When GaAs (first acceptor level, for Cu) is measured, the defect level above the valence band is 0.15 eV.
When Si (metastable centre, CZ silicon irradiated with light ions, for interstitial silicon-interstitial oxygen complex (IO_i)) is measured, the defect level above the valence band is 0.13 eV.
When Si (substitutional, second level, -/2-, for Zn) is measured, the defect level above the valence band is 0.617 eV.
Researchers measured Ge (first level of triple acceptor, for Ag) and found that its defect level above the valence band is 0.13 eV.
Researchers measured Si (double acceptor, second ionisation level, for Zn) and found that its defect level above the valence band is 0.55 eV.
Researchers measured GaAs (acceptor, 0/-, Ga site, for Cu) and found that its defect level above the valence band is 0.15 eV.
When InSb (double acceptor, shallower level, for Cu) is measured, the defect level above the valence band is 0.023 eV.
Researchers measured GaAs (acceptor, substitutional, for Mn, 4 K) and found that its defect level above the valence band is 0.113 eV.
When GaAs (EL2, double donor, second ionisation (+/++), semi-insulating, for As antisite) is measured, the defect level above the valence band is 0.54 eV.
Researchers measured Si (fast-forming light-induced recombination centre, for boron-oxygen complex) and found that its defect level above the valence band is 0.6 eV.
When Si (acceptor, substitutional, for B) is measured, the defect level above the valence band is 0.04439 eV.
Researchers measured Ge (reported as donor, for Mn) and found that its defect level above the valence band is 0.14 eV.
When Si (p-type epitaxial, for interstitial boron-substitutional carbon pair) is measured, the defect level above the valence band is 0.27 eV.
Researchers measured InSb (double acceptor, deeper level, for Cu) and found that its defect level above the valence band is 0.056 eV.
When Ge (acceptor, second ionization level, for Pt) is measured, the defect level above the valence band is 0.58 eV.
Researchers measured GaN (acceptor, one of four Zn-related levels, for Zn) and found that its defect level above the valence band is 1.2 eV.